Experimental results

[lab-measured] Al2O3 (R-3c): heat capacity = 77 J/(mol K)